Measured properties

[experimental] La: superconducting temperature = 5 K
[experimental] Mo0.5Re0.5 (bcc): superconducting temperature = 11.5 K
[experimental] GdMo6Se8 (Chevrel phase): superconducting temperature = 5.6 K
[experimental] Pb (approximate onset): superconducting temperature = 7 K
[experimental] PrOs4Sb12 (filled skutterudite): superconducting temperature = 1.8 K
[experimental] Bi2Sr2Ca2Cu3O10 (Bi2223, maximum): superconducting temperature = 110 K
[experimental] Mo3Tc (Pm-3n, A15): superconducting temperature = 13.4 K
[experimental] Bi2Sr2Ca2Cu3O10 (Bi2223): superconducting temperature = 105 K